Fe (Fm-3m, polycrystal, γ, Armco iron, volume diffusion, undeformed, for Cu, 1223 to 1323 K) | experimental | activation energy of diffusion 69 kcal/mol
Fe (Im-3m, α, ferromagnetic range, for Fe, 956 to 999 K) | experimental | activation energy of diffusion 60.7 kcal/mol
CaMgSi2O6 (diopside, anhydrous, gas exchange, for O) | experimental | activation energy of diffusion 96.7 kcal/mol
Mo (intrinsic diffusion coefficient, for Nb) | experimental | activation energy of diffusion 139.1 kcal/mol
SiO2 (amorphous, for He, 653 to 1307 K) | experimental | activation energy of diffusion 6.6 kcal/mol
Co (polycrystal, β, for Co, 1273 to 1523 K) | experimental | activation energy of diffusion 61.9 kcal/mol
Fe2O3 (hematite, self-diffusion, for Fe, 1273 to 1490 K) | experimental | activation energy of diffusion 112 kcal/mol
Si (5e14 cm-3 background doping, P2O5-CaO glass source, surface concentration 3e18 cm-3, for P, 1470 to 1590 K) | experimental | activation energy of diffusion 85.3 kcal/mol
Co0.58Al0.42 (for Co) | experimental | activation energy of diffusion 85 kcal/mol
Pb (high temperature, infinite dilution, for Ag) | experimental | activation energy of diffusion 14.4 kcal/mol
U (beta, for H, 971 to 1023 K) | experimental | activation energy of diffusion 3.6 kcal/mol
Ge (interstitial, for Li) | experimental | activation energy of diffusion 10.6 kcal/mol